Experiments find that InSb (F-43m, zincblende, 300 K) has a band gap of 0.16 eV.
Experiments find that Ta2O5 (amorphous, film, photoconductivity threshold) has a band gap of 4.4 eV.
Experiments find that GaN ((1-100) face, band-edge onsets at cleaved surface, uncertainty 0.2 eV, scanning tunnelling spectroscopy) has a band gap of 3.4 eV.
Experiment gives Tl2SnSe3 a band gap of 1.3 eV.
Experiment gives RuPAs a band gap of 0.8 eV.
Experiments find that Si (approximate, bulk unstrained, 90 K) has a band gap of 1.15 eV.